Q: What static permittivity has been measured for Al2O3 (sapphire, at 1 MHz, lower of two principal values)?
A: 9.4.

Task: give the experimental result for CaTiO3 (Pnma, ceramic, orthorhombic perovskite, microwave frequency).
Answer: static permittivity 160

Q: What static permittivity has been measured for MgNb2O6 (5 to 500 kHz, along b, 298 K)?
A: 20.9.

Task: give the experimental result for CaTi0.5Mg0.1667Nb0.3333O3 (ceramic, microwave frequency).
Answer: static permittivity 54

Q: What static permittivity has been measured for ZnO (film, constant strain, sputtered on Si, along c)?
A: 10.9.

Q: What static permittivity has been measured for Y3Fe5O12 (Ia-3d, ceramic, garnet, at X-band)?
A: 16.3.

Task: give the experimental result for Ba(Zn0.5W0.5)O3 (ceramic, at 6.8 GHz).
Answer: static permittivity 29.1

Q: What static permittivity has been measured for LiNbO3 (unclamped, congruent, doped 2.5 mol% ZrO2, along c, 298 K)?
A: 36.